Er2Fe17C2.5 (P63/mmc, Th2Ni17 type, C content approximate, 298 K) by measurement -> unit cell a = 8.6 Å, c = 8.41 Å
FeZn7 (hexagonal) by measurement -> unit cell a = 2.8 Å, c = 4.46 Å
MgAl2O4 (Fd-3m, spinel) by measurement -> unit cell a = 8.1 Å
NH3(OH)Cl (monoclinic) by measurement -> unit cell a = 6.95 Å, b = 5.95 Å, c = 7.69 Å